formula, source, heat of fusion [kJ/mol]
NaVO3, experimental, 28.3
Hg (solid), experimental, 2.296
Hg (trigonal), experimental, 2.33
Zn, experimental, 6.673
CsNO3 (cubic), experimental, 13.6
"H2O (ice, 273 K)", experimental, 6.008
Sm, experimental, 8.9
Li2B4O7 (tetragonal), experimental, 120.5
CaMgSi2O6 (diopside), experimental, 128.4
Pb, experimental, 4.81
NaI (cubic), experimental, 23.6
Cd (hcp), experimental, 6.23
PbF2 (cubic), experimental, 11.92
KF, experimental, 28.6
K2B4O7, experimental, 104.2
BaCl2, experimental, 16.7
CoCl2, experimental, 44.8
PbF2, experimental, 14.7
GeO2 (I), experimental, 15.02
Na2S, experimental, 19.2
Zn (hcp), experimental, 7.29
MnCl2 (enthalpy term of linear free energy of melting), experimental, 37.66
"Sb (rhombohedral, at the melting point)", experimental, 19.9
HBO2 (γ), experimental, 14.3